In the laboratory, Mn (273 K) shows a heat capacity of 24.64 J/(mol K).
In the laboratory, Y2O3 (mean over 0-100 C, 273 to 373 K) shows a heat capacity of 96.95 J/(mol K).